{"formula": "NiCl2 (hexagonal cell, 298 K)", "source": "measured", "unit cell": "a = 3.468 Å"}